[measured] CoF2 (P42/mnm, rutile, from Hill average sound velocities at room temperature, elastic, 298 K): Debye temperature = 428.1 K
[measured] I (low-temperature limit, calorimetric): Debye temperature = 109 K
[measured] Ge (elastic, 0 K): Debye temperature = 375 K
[measured] Sn (diamond structure, approximate, rounded value): Debye temperature = 260 K
[measured] Cd (Debye function plus T^(5/3) correction term, calorimetric): Debye temperature = 160 K
[measured] Ga (crystalline state): Debye temperature = 325 K
[measured] Si (fit where heat capacity is half the Dulong-Petit value, calorimetric): Debye temperature = 625 K
[measured] Ba (bcc, calorimetric, 0 K): Debye temperature = 110.5 K